Measured properties

- Zn (293 K): heat capacity (lab-measured) 25 J/(mol K)